Values from experiment

## NiAsS (at 625 nm, gersdorffite, natural mineral, mean of measurements, in air)
Experimental results
reflectance: 46 %

## Ir (at 400 nm, native iridium, cubic, natural mineral, mean, may contain Os, Ru, Pt)
Experimental results
reflectance: 64.1 %

## NaCl (at 94000 nm, rock salt, residual-ray band)
Experimental results
reflectance: 24.3 %

## Ni (film, at 1500 nm, electrolytically deposited)
Experimental results
reflectance: 78.6 %